Al (intraband Drude strength, 298 K) by measurement -> plasma energy 12.7 eV
TiN (film, near-stoichiometric sputtered film, room-temperature deposition, bias beyond 100 V, saturation value) by measurement -> plasma energy 7.5 eV
W by measurement -> plasma energy 6.4 eV
Ag (approximate, Drude plasma energy) by measurement -> plasma energy 9 eV
YBa2Cu3O7 (Cu-O plane (2-D) carriers only, along b) by measurement -> plasma energy 1.73 eV
K (Im-3m, bcc) by measurement -> plasma energy 3.72 eV
Pd (crystalline, Drude range up to 0.16 eV, damping 0.16 eV) by measurement -> plasma energy 6.5 eV
YBa2Cu3O7 (along c) by measurement -> plasma energy 0.5 eV